Experimental results

## MnFe2O4 (Fd-3m, inverse spinel)
Experimental results
saturation magnetisation: 0.519 T

## MgMn0.45Sn0.15Fe1.4O4 (ceramic, saturation induction Bs of sintered core)
Experimental results
saturation magnetisation: 0.08 T

## Fe (saturation polarization, 99.9% Fe)
Experimental results
saturation magnetisation: 2.16 T

## Sm0.95Yb2.05Ga1Fe4O12 (Ia-3d, film, garnet, 4.3 um thick film)
Experimental results
saturation magnetisation: 0.037 T

## Ni (Fm-3m, fcc (A1))
Experimental results
saturation magnetisation: 0.614 T

## Eu0.8Tm2.2Ga0.5Fe4.5O12 (Ia-3d, film, garnet)
Experimental results
saturation magnetisation: 0.0708 T

## Mn4N (film, epitaxial (100) film on MgO(001), c/a 0.99)
Experimental results
saturation magnetisation: 0.138 T

## Fe3O4 (magnetite)
Experimental results
saturation magnetisation: 0.56 T